Experimental results

compound & method & activation energy of diffusion [kcal/mol] \\
\hline
Cu (chemical diffusion, at 0 at% Si, for Si, 973 to 1073 K) & experiment & 40 \\
Nb0.3Ti0.7 (polycrystal, for U, 1173 to 1673 K) & experiment & 56.3 \\
LiAl11O17 (β-alumina, for Li) & experiment & 8.71 \\
Al (Fm-3m, fcc, 5.5-11.0 at.% Mg, for Mg, 668 to 850 K) & experiment & 28.6 \\
Cr0.13Fe0.87 (polycrystal, for Cr, 1073 to 1673 K) & experiment & 55.4 \\
Sn (for Sn, along [100], 433 to 496 K) & experiment & 25.2 \\
W (approximate value, for Re) & experiment & 141 \\
Nb (for C, 1173 to 1373 K) & experiment & 32 \\
Al (chemical diffusion, 0-0.5 at% Si, for Si, 738 to 873 K) & experiment & 30.5 \\
Co (polycrystal, from Tc up to 1519 K, for Mn) & experiment & 52 \\
Fe0.745Mn0.255 (polycrystal, for Mn, 983 to 1573 K) & experiment & 60.1 \\
Nb (for Ni, 1223 to 1383 K) & experiment & 65.5 \\
NaAl11O17 (β-alumina, for Na, in the basal plane, 473 to 673 K) & experiment & 3.81 \\
Nb0.2V0.8 (interdiffusion, smoothed against composition, for Nb-V, 1678 to 2023 K) & experiment & 63 \\
UN (Fm-3m, polycrystal, rock-salt, nitrogen-deficient UN(1-δ), for U, 1373 to 1873 K) & experiment & 60 \\
Pr (polycrystal, β, for Au, 1073 to 1183 K) & experiment & 20.1 \\
Au0.51Cd0.49 (Pm-3m, B2, for Cd, 623 to 873 K) & experiment & 31.2 \\
Th (β, for Th, 1723 to 1823 K) & experiment & 99 \\
Au0.51Cd0.49 (198Au tracer, for Au, 713 to 823 K) & experiment & 30 \\
Ag0.65Au0.35 (for Au, 903 to 1283 K) & experiment & 46.67 \\
Ni0.65Au0.35 (for Ni, 1155 to 1213 K) & experiment & 39.6 \\
Fe (Fm-3m, polycrystal, γ, for S, 1173 to 1523 K) & experiment & 53 \\
Fe0.94Ti0.06 (polycrystal, for Fe, 1273 to 1673 K) & experiment & 49.9 \\
Ni (for Cu) & experiment & 61.7 \\